{"formula": "Dy (P63/mmc, hcp, 298 K)", "source": "lab-measured", "heat capacity [cal/(mol K)]": 6.73}
{"formula": "AlCl3(H2O)6 (mean over temperature range, 288 to 327 K)", "source": "lab-measured", "heat capacity [cal/(mol K)]": 76.4}
{"formula": "V (298.16 K)", "source": "lab-measured", "heat capacity [cal/(mol K)]": 6}
{"formula": "BiF3 (298 K)", "source": "lab-measured", "heat capacity [cal/(mol K)]": 21.717}
{"formula": "MgCl2(H2O)1 (298 K)", "source": "lab-measured", "heat capacity [cal/(mol K)]": 27.5}
{"formula": "AgCl (298 K)", "source": "lab-measured", "heat capacity [cal/(mol K)]": 12.7}
{"formula": "Sb (constant pressure, 293 K)", "source": "lab-measured", "heat capacity [cal/(mol K)]": 6}
{"formula": "CrB2 (293 K)", "source": "lab-measured", "heat capacity [cal/(mol K)]": 12.24}
{"formula": "CdTe (298 K)", "source": "lab-measured", "heat capacity [cal/(mol K)]": 11.924}
{"formula": "Co (298 K)", "source": "lab-measured", "heat capacity [cal/(mol K)]": 6}
{"formula": "MgO (tabulated as Cv, said usable as Cp, 300 K)", "source": "lab-measured", "heat capacity [cal/(mol K)]": 9}
{"formula": "C (diamond, Cv, constant volume, 300 K)", "source": "lab-measured", "heat capacity [cal/(mol K)]": 1.46}
{"formula": "Si (approximate value, ordinary temperature, 298 K)", "source": "lab-measured", "heat capacity [cal/(mol K)]": 4.6}
{"formula": "AlF3(H2O)3.5 (288 to 326 K)", "source": "lab-measured", "heat capacity [cal/(mol K)]": 50.5}
{"formula": "Pu (298.15 K)", "source": "lab-measured", "heat capacity [cal/(mol K)]": 7.85}
{"formula": "Al6Si2O13 (mullite, 298 K)", "source": "lab-measured", "heat capacity [cal/(mol K)]": 77.559}
{"formula": "RbBr (298 K)", "source": "lab-measured", "heat capacity [cal/(mol K)]": 12.7}
{"formula": "P (white)", "source": "lab-measured", "heat capacity [cal/(mol K)]": 5.63}
{"formula": "CuO (273 K)", "source": "lab-measured", "heat capacity [cal/(mol K)]": 10}
{"formula": "NiWO4", "source": "lab-measured", "heat capacity [cal/(mol K)]": 29.1}
{"formula": "NiO (296.68 K)", "source": "lab-measured", "heat capacity [cal/(mol K)]": 10.56}
{"formula": "KBr", "source": "lab-measured", "heat capacity [cal/(mol K)]": 12.25}
{"formula": "Na4SiO4 (298 K)", "source": "lab-measured", "heat capacity [cal/(mol K)]": 43.79}
{"formula": "B (amorphous, 298.16 K)", "source": "lab-measured", "heat capacity [cal/(mol K)]": 2.86}
{"formula": "Pb3(AsO4)2 (constant value given for the temperature range, 286 to 370 K)", "source": "lab-measured", "heat capacity [cal/(mol K)]": 65.5}
{"formula": "PdS (298 K)", "source": "lab-measured", "heat capacity [cal/(mol K)]": 10.374}
{"formula": "CaAl2Si2O8 (anorthite, triclinic, 298 K)", "source": "lab-measured", "heat capacity [cal/(mol K)]": 50.46}
{"formula": "CaSO4(H2O)2 (selenite, 298 K)", "source": "lab-measured", "heat capacity [cal/(mol K)]": 44.46}
{"formula": "Al2SiO5 (kyanite, 300 K)", "source": "lab-measured", "heat capacity [cal/(mol K)]": 29.1}
{"formula": "Na2SO4(H2O)10 (298 K)", "source": "lab-measured", "heat capacity [cal/(mol K)]": 137.25}
{"formula": "Mg (tabulated as Cv, said usable as Cp, 300 K)", "source": "lab-measured", "heat capacity [cal/(mol K)]": 5.7}
{"formula": "BeAl2O4 (chrysoberyl, 298 K)", "source": "lab-measured", "heat capacity [cal/(mol K)]": 25}